- VC (fcc): unit cell (experimental) a = 4.15 Å
- SrTi0.5Ta0.5O3 (Pm-3m): unit cell (experimental) a = 3.97 Å
- TbNi2.67Sn5.44 (Im-3, GdNi2.67Sn5.44 type): unit cell (experimental) a = 11.84 Å
- NaNbO3 (Phase P): unit cell (experimental) a = 5.57 Å, b = 15.52 Å, c = 5.51 Å
- KH2PO4 (low-temperature orthorhombic): unit cell (experimental) a = 10.54 Å, b = 10.46 Å, c = 6.92 Å
- (NH4)7H2ZnMnW11O40(H2O)13 (cubic): unit cell (experimental) a = 22.18 Å
- ThF2(SO4)(H2O): unit cell (experimental) a = 6.91 Å, b = 6.93 Å, c = 10.59 Å
- Ga6Y (P4/nbm, Ga6Pu type): unit cell (experimental) a = 5.95 Å, c = 7.55 Å
- CoS (P63/mmc, NiAs type): unit cell (experimental) a = 3.36 Å
- Pd2Si (P-62m, Fe2P type (C22), Pd-rich limit): unit cell (experimental) a = 6.5 Å
- Sr0.75Ba0.25Nb2O6 (tetragonal tungsten bronze, 298 K): unit cell (experimental) a = 12.43 Å, c = 3.91 Å
- Mn1.005CoGe0.995 (P63/mmc, powder, Ni2In type, 298 K): unit cell (experimental) a = 4.09 Å, c = 5.32 Å
- ErCo12B6 (R-3m, SrNi12B6 type, 298 K): unit cell (experimental) a = 9.44 Å, c = 7.43 Å
- CoAsS (P213, cobaltite): unit cell (experimental) a = 5.58 Å
- La10Si6O27 (P63/m, ceramic, apatite): unit cell (experimental) a = 9.71 Å, c = 7.18 Å
- Mn2CuO4 (Fd-3m, cubic spinel, 298 K): unit cell (experimental) a = 8.31 Å